| formula | electronic permittivity, experimental |
|---|---|
| Si3N4 | 4 |
| Y2O3 | 3.64 |
| EuSe | 5 |
| NaBr (square of refractive index) | 2.64 |
| InSe (in the basal plane) | 6.2 |
| AgCl (298 K) | 3.92 |
| RbF (square of refractive index) | 1.96 |
| AgGaS2 (I-42d, along c, 300 K) | 5.7 |
| CdS (298 K) | 5.27 |
| InSb (optical dielectric constant) | 15.7 |
| WO3 (300 K) | 5 |
| TlSbS2 (300 K) | 10.732 |